Measured properties

Co0.35Fe0.65 (approximate composition, typical value) | lab-measured | saturation magnetisation 2.5 T
MgFe2O4 (Fd-3m, spinel, 0 K) | lab-measured | saturation magnetisation 0.18 T
Co0.82Ni0.18 (film, hcp) | lab-measured | saturation magnetisation 1.5 T
Ni3Fe (300 K) | lab-measured | saturation magnetisation 1.3 T
Y2.9La0.1Fe3.8Ga1.2O12 (film, epitaxial on (111) Gd3Ga5O12) | lab-measured | saturation magnetisation 0.0078 T
Co (P63/mmc, hcp, 300 K) | lab-measured | saturation magnetisation 1.7 T
BaFe12O19 (magnetoplumbite, 298 K) | lab-measured | saturation magnetisation 0.48 T
Mn5Ge3C0.6 (film, as-grown epitaxial film on Ge(111), before annealing, 15 K) | lab-measured | saturation magnetisation 1 T
MgFe2O4 (spinel, 298 K) | lab-measured | saturation magnetisation 0.23 T
Fe86B14 (amorphous, rapidly quenched, 298 K) | lab-measured | saturation magnetisation 1.4 T
NiMn0.02Fe1.35Al0.65O4 (polycrystal, corrected to X-ray density, 298 K) | lab-measured | saturation magnetisation 0.046 T
Ni (Fm-3m, fcc, bulk) | lab-measured | saturation magnetisation 0.61 T
Co (298 K) | lab-measured | saturation magnetisation 1.8 T
Fe (saturation induction) | lab-measured | saturation magnetisation 2.1 T
Mn3Ga (I4/mmm, film, D0_22, on SrTiO3 (001), 300 K) | lab-measured | saturation magnetisation 0.2 T
MnSi (field-induced saturation, low temperature) | lab-measured | saturation magnetisation 0.19 T